Reported measurements

Kr (ccp, heat of atomization at 300 K or melting point, whichever lower) by measurement -> cohesive energy 2.6 kcal/mol
Zn (sublimation energy, 0 K) by measurement -> cohesive energy 31.2 kcal/mol
Ir (fcc, latent heat of evaporation at 25 C, 298 K) by measurement -> cohesive energy 160 kcal/mol
Ba (heat of formation of gaseous atoms) by measurement -> cohesive energy 42 kcal/mol